Laboratory data

Experiments find that CaCO3 (R-3c, calcite, Hill average from measured single-crystal stiffnesses, 298 K) has a Poisson's ratio of 0.32. Experiments find that ZnSe (cubic) has a Poisson's ratio of 0.28. Experiments find that SiC (ceramic, hot pressed, 298 K) has a Poisson's ratio of 0.19. Experiment gives Nb2AlC (polycrystal) a Poisson's ratio of 0.21. Experiment gives Ag (annealed, 293 K) a Poisson's ratio of 0.36. Experiment gives Sc a Poisson's ratio of 0.28. Experiments find that Pr (P63/mmc, α-La type (dhcp)) has a Poisson's ratio of 0.31. Experiments find that TiB2 (ceramic, ceramic of density 4.452 g/cm3) has a Poisson's ratio of 0.1. Experiments find that FeBO3 (trigonal, Hill average from measured single-crystal stiffnesses, 298 K) has a Poisson's ratio of 0.28. Experiment gives Pt (polycrystal) a Poisson's ratio of 0.39. Experiment gives Si (film, polysilicon, polycrystalline film) a Poisson's ratio of 0.22. Experiments find that LiKSO4 (from measured elastic constants, load in basal plane, transverse strain along c, in the basal plane) has a Poisson's ratio of 0.2. Experiment gives AlN (ceramic, near-full-density sintered or hot-pressed) a Poisson's ratio of 0.24. Experiment gives Pt (isotropic) a Poisson's ratio of 0.38. Experiments find that ZnS (polycrystal, cubic, polycrystal average from single-crystal data, 293 K) has a Poisson's ratio of 0.31. Experiments find that FeS2 (Pa-3, pyrite) has a Poisson's ratio of 0.14.